The band gap is 4.79 eV for potassium lead chloride (KPb2Cl5) and 1.71 eV for K2ZnSn2Se6.